According to lab measurements, H2O (P63/mmc, ice Ih, 273.15 K) has a transverse speed of sound of 2.03 km/s. According to lab measurements, Fe2GeO4 (Fd-3m, polycrystal, spinel) has a transverse speed of sound of 3.63 km/s. According to lab measurements, MgAl2O4 (Fd-3m, spinel, along [001]) has a transverse speed of sound of 6.57 km/s. In the laboratory, BP (F-43m, zincblende, TA1 mode, along [110]) shows a transverse speed of sound of 6 km/s.